Ce0.5Nd0.5O0.5F0.5BiS2 | measured | superconducting temperature 3.8 K
ScIr2 (Fd-3m, C15) | measured | superconducting temperature 2.5 K
Nb0.6Ti0.4N0.60C0.33 (Fm-3m, B1 (NaCl), onset; metal ratio nominal, N and C contents analysed) | measured | superconducting temperature 15 K
UPt3 (P63/mmc, MgCd3 type) | measured | superconducting temperature 0.5 K
TlBa2Ca2Cu3O8.5 (Tl1223, mid-resistance) | measured | superconducting temperature 120 K
Cu2Mo6O2S6 (hR15 (Mo6PbS8 type)) | measured | superconducting temperature 9 K
NbN (δ, cubic, approximate value) | measured | superconducting temperature 16 K
Ru3Si2Th | measured | superconducting temperature 4 K